Experimental results

composition & method & birefringence \\
\hline
K2SO4 & experiment & 0.004 \\
ZrSiO4 (I41/amd, at 589 nm, zircon, normal (non-metamict) zircon) & experiment & 0.058 \\
SiO2 (at 589 nm, tridymite, mean birefringence) & experiment & 0.002 \\
CaSO4(H2O)2 (at 589 nm, gypsum, gamma minus alpha) & experiment & 0.009 \\
NaAlSi2O6(H2O) (at 589 nm, analcite, weakly birefringent, twinned large crystals) & experiment & 0.001 \\
NH4H2PO4 (green light, optically negative) & experiment & 0.045 \\
CdGeAs2 (positive uniaxial) & experiment & 0.096 \\
Be3Al2Si6O18 (beryl, goshenite, colourless variety) & experiment & 0.008 \\
NaAlSi2O6 (at 589 nm, jadeite) & experiment & 0.013 \\
Cs2Mg(SeO4)2(H2O)6 (at 589 nm, monoclinic Tutton's salt) & experiment & 0.0058 \\
K2Ca(SO4)2(H2O) (syngenite) & experiment & 0.017 \\
Mg(OH)2 (brucite, average value for the natural mineral) & experiment & 0.015 \\
K2Co(SeO4)2(H2O)6 (at 589 nm, monoclinic Tutton's salt) & experiment & 0.0222 \\
TiO2 (P42/mnm, at 589 nm, rutile, 298 K) & experiment & 0.2869 \\
Al5(PO4)3(SO4)(OH)4(H2O)4 (at 589 nm, kribergite) & experiment & 0.002 \\
Ca2Al2SiO7 (at 589 nm, gehlenite) & experiment & 0.01 \\
BeO (bromellite) & experiment & 0.014 \\
KAlSi3O8 (at 589 nm, orthoclase, moonstone variety) & experiment & 0.005 \\
HgS (at 589 nm, cinnabar) & experiment & 0.359 \\
BeMg3Al8O16 (at 589 nm, taaffeite) & experiment & 0.006 \\
KAlSi3O8 (C2/m, at 589 nm, orthoclase) & experiment & 0.006 \\
SiO2 (β-quartz) & experiment & 0.007 \\
Be2SiO4 (at 589 nm, phenacite) & experiment & 0.016 \\
Ca2Al2Si3O10(OH)2 (prehnite) & experiment & 0.016 \\
Se (trigonal) & experiment & 1.04 \\
H2O (at 589 nm, ice, hexagonal) & experiment & 0.0014 \\
Zn2SiO4 (at 589 nm, willemite) & experiment & 0.03 \\
(NH4)2Cd(SO4)2(H2O)6 (at 589 nm, monoclinic Tutton's salt) & experiment & 0.0112 \\
K2U2O4(VO4)2(H2O)3 (at 589 nm, carnotite) & experiment & 0.2 \\
SrSO4 (at 589 nm, celestine) & experiment & 0.009 \\
SiO2 (at 3391 nm, quartz) & experiment & 0.00659 \\
CaCO3 (at 589 nm, aragonite, biaxial, gamma minus alpha) & experiment & 0.155 \\